Experimental results

TlPbI3 (X-ray density from unit cell) | measured | density 6.44 g/cm³
NaCl (halite, from specific gravity) | measured | density 2.16 g/cm³
ZnSe (F-43m, zincblende, 300 K) | measured | density 5.3 g/cm³
Co (P63/mmc, hcp, 293 K) | measured | density 8.86 g/cm³
Pr1.5Er1.5Si1.67Se7 (hexagonal, calculated from X-ray cell) | measured | density 6.2075 g/cm³
WO2 | measured | density 11.05 g/cm³
Si (Fd-3m, diamond, 295 K) | measured | density 2.32 g/cm³
KI (120 K) | measured | density 3.159 g/cm³
Nb (rounded value, 298 K) | measured | density 8.5 g/cm³
Ti2O3 (R-3c, corundum, 298 K) | measured | density 4.574 g/cm³
CaSn(BO3)2 (R-3, nordenskioldine, dolomite type, calculated from cell) | measured | density 4.22 g/cm³
KAlSiO4 (kaliophilite) | measured | density 2.49 g/cm³
Th (bcc, high-temperature phase, stable 1360-1750 C) | measured | density 11.1 g/cm³
Ga2S3 (monoclinic, 298 K) | measured | density 3.7 g/cm³
Na2C2 (I41/acd, tetragonal) | measured | density 1.575 g/cm³
CaSO4 (anhydrite, listed as specific gravity) | measured | density 3 g/cm³
In (face-centered tetragonal, 298 K) | measured | density 7.32 g/cm³
PbCrO4 | measured | density 6.123 g/cm³
La (β fcc, 773 K) | measured | density 6.126 g/cm³
InAs (F-43m, zincblende, solid at melting point, 1215 K) | measured | density 5.5 g/cm³
In (listed as specific gravity) | measured | density 7.31 g/cm³
TeI (P-1, α, observed density) | measured | density 5.41 g/cm³
FeCO3 (siderite, approximate, natural mineral) | measured | density 3.85 g/cm³
ZnAl2(PO4)2(OH)2(H2O)3 (kleemanite) | measured | density 2.75 g/cm³
Be (whisker) | measured | density 1.8 g/cm³
CaWO4 (tetragonal, 293 K) | measured | density 6.12 g/cm³
Zn2SiO4 (R-3, willemite, synthetic) | measured | density 4.25 g/cm³
Ba0.6Sr0.4TiO3 (powder, cubic, X-ray density) | measured | density 5.691 g/cm³
PrP5O14 (P21/c, monoclinic I) | measured | density 3.32 g/cm³
PbFCl (P4/nmm, matlockite, calculated from cell) | measured | density 7.111 g/cm³
BaF2 (undoped) | measured | density 4.89 g/cm³
CaSO4(H2O)0.5 (β-hemihydrate, metastable, annealed 3 days) | measured | density 2.637 g/cm³